Experimental results

Task: give the experimental result for CaSO4(Na2SO4)2(H2O)2 (at 589 nm).
Answer: refractive index 1.518

Task: give the experimental result for SiC (at 632 nm, 298 K).
Answer: refractive index 2.6

Q: What refractive index has been measured for CaF2 (Fm-3m, at 1813.07 nm, fluorite, synthetic crystal, 297 K)?
A: 1.4248.

Task: give the experimental result for Se (at 10600 nm, trigonal, class 32, in the basal plane).
Answer: refractive index 2.64

Q: What refractive index has been measured for B4C (at 18500 nm)?
A: 3.19.

Task: give the experimental result for Zn2(AsO4)(OH) (at 589 nm, adamite, natural, Laurium, Greece, greatest principal value).
Answer: refractive index 1.758

Task: give the experimental result for PbFe2(AsO4)2(OH)2 (at 589 nm, carminite, natural mineral, Cornwall, greatest principal value).
Answer: refractive index 2.06

Q: What refractive index has been measured for La2O3 (film, at 2000 nm, evaporated, substrate about 300 C)?
A: 1.86.

Q: What refractive index has been measured for Ba2Al2O5(H2O)5 (at 589 nm, middle principal value)?
A: 1.655.

Task: give the experimental result for NaNO2 (at 589 nm, orthorhombic, middle principal value).
Answer: refractive index 1.4125

Q: What refractive index has been measured for As2S3 (amorphous, film, at 1002 nm, 298 K)?
A: 2.6217.

Q: What refractive index has been measured for BN (at 589 nm, hexagonal graphite-like, along c)?
A: 1.72.

Task: give the experimental result for CaMn(CO3)2 (R-3, at 589 nm, kutnahorite, in the basal plane).
Answer: refractive index 1.73

Q: What refractive index has been measured for Na2Al2Si3O10(H2O)2 (at 535 nm, natrolite, least principal value)?
A: 1.4803.

Q: What refractive index has been measured for CuSO4(H2O)5 (at 589 nm, chalcanthite, greatest principal value)?
A: 1.5435.

Task: give the experimental result for Sn (at 588 nm, bulk metal).
Answer: refractive index 1.121